{"formula": "Ba10Mg0.25Ta7.9O30 (ceramic, at 4.02 GHz)", "source": "lab-measured", "static permittivity": 28}
{"formula": "Ta2O5 (approximate, capacitor material, 298 K)", "source": "lab-measured", "static permittivity": 25}
{"formula": "Nb2O5 (Pbam, T, axis 3, along orthogonal to needle axis and face normal)", "source": "lab-measured", "static permittivity": 73}
{"formula": "ErFeO3 (real part, at submillimetre wavelengths (100-1000 GHz), near F-mode AFMR, along c, 300 K)", "source": "lab-measured", "static permittivity": 26.2}